Experimental results

formula, source, unit cell
CdSe (hexagonal), lab-measured, "a = 4.309 Å, c = 7.021 Å"
Cu41Sn11 (cubic), lab-measured, a = 17.98 Å
"Pb5(GeO4)(VO4)2 (P63/m, powder, apatite type)", lab-measured, "a = 10.099 Å, c = 7.4 Å"
FeSi (cubic), lab-measured, a = 4.48 Å
"Tm5Rh4Ge10 (P4/mbm, Sc5Co4Si10 type)", lab-measured, "a = 12.868 Å, c = 4.23 Å"
CaTiF5 (CaCrF5 type), lab-measured, "a = 9.1 Å, b = 6.577 Å, c = 7.7 Å"
Li10Pb3 (D8_1-3), lab-measured, a = 10.08 Å
La1.5Er1.5Si1.67Se7 (hexagonal), lab-measured, "a = 10.589 Å, c = 5.995 Å"
"CuBr (F-43m, zinc blende, 300 K)", lab-measured, a = 5.69 Å
Bi3Fe0.5Nb1.5O9, lab-measured, "a = 5.434 Å, b = 5.463 Å, c = 25.389 Å"
PbBi2Ta2O9 (tetragonal), lab-measured, c = 25.4 Å
Y2O3 (precipitate in Ti alloy), lab-measured, a = 10.607 Å